According to lab measurements, HgS (metacinnabar) has a standard entropy of 20 cal/(mol K).